LuRh₂
Band gap: 0 eV

ScRh₂
Band gap: 0 eV